Ca5(PO4)3OH (hydroxylapatite, hexagonal, 298 K) by measurement -> standard entropy 93.3 cal/(mol K)
Ba3(PO4)2 by measurement -> standard entropy 85.1 cal/(mol K)
TaCr2 (298 K) by measurement -> standard entropy 21.05 cal/(mol K)
CaAl2Si2O8 (P-1, anorthite, 298.15 K) by measurement -> standard entropy 49.1 cal/(mol K)
FeI2 (CdI2 type (I), 298 K) by measurement -> standard entropy 40 cal/(mol K)
UN1.73 (body-centred cubic, 298 K) by measurement -> standard entropy 15.74 cal/(mol K)
In(OH)3 (298 K) by measurement -> standard entropy 25 cal/(mol K)
Cd (α, 298 K) by measurement -> standard entropy 12.37 cal/(mol K)